Experiment gives Pu (Fm-3m, delta, fcc, 673 K) a resistivity of 102 μΩ cm.